Laboratory data

[measured] Be (473 K): thermal conductivity = 126 W/(m K)
[measured] CeFe4P12 (Im-3, polycrystal, 1.4e+19 carriers per cm³, filled skutterudite, p-type, hot-pressed, 99% dense, 300 K): thermal conductivity = 14 W/(m K)
[measured] Cr (298 K): thermal conductivity = 93.85 W/(m K)
[measured] C (Fd-3m, diamond): thermal conductivity = 2000 W/(m K)
[measured] Al (fcc, 273 K): thermal conductivity = 236 W/(m K)
[measured] SiC (ceramic, density 3.10 g/cm3): thermal conductivity = 125 W/(m K)
[measured] W3Nb14O44 (ceramic, approximate, nearly constant over range, fully dense, 373 to 1273 K): thermal conductivity = 1.85 W/(m K)
[measured] Cd (77 K): thermal conductivity = 107 W/(m K)
[measured] B4C (ceramic, 1073 K): thermal conductivity = 17.3 W/(m K)
[measured] Sr3Y(BO3)3 (undoped host): thermal conductivity = 1.4 W/(m K)
[measured] Cu (98-99.9% pure, 273.15 K): thermal conductivity = 386.12 W/(m K)
[measured] BeO (ceramic, dense, 1273 K): thermal conductivity = 20.5 W/(m K)
[measured] Sn (293 K): thermal conductivity = 64.4 W/(m K)
[measured] Al2O3 (ceramic, sintered, 1173 K): thermal conductivity = 5.44 W/(m K)
[measured] Ag (fcc, 273 K): thermal conductivity = 452.87 W/(m K)
[measured] KCr(SO4)2(H2O)12 (chrome alum, 273 K): thermal conductivity = 2.1 W/(m K)